- ZrS2: density (experimental) 3.82 g/cm³
- KAlSi3O8 (microcline, natural gem, from specific gravity): density (experimental) 2.56 g/cm³
- ZnSe (polycrystal, CVD): density (experimental) 5.27 g/cm³
- Na2HAsO4(H2O)7 (monoclinic): density (experimental) 1.871 g/cm³
- CrB (orthorhombic (ξ)): density (experimental) 6.11 g/cm³
- Co (hex): density (experimental) 8.9 g/cm³
- LaSF (P4/nmm, tetragonal PbFCl type, directly measured, not X-ray, 298 K): density (experimental) 5.54 g/cm³
- AgBr (bromyrite, given as specific gravity): density (experimental) 6.473 g/cm³
- Lu (298 K): density (experimental) 9.835 g/cm³
- SiO2 (silica W): density (experimental) 1.97 g/cm³
- Ir(OH)4: density (experimental) 3.15 g/cm³
- V2O5: density (experimental) 3.4 g/cm³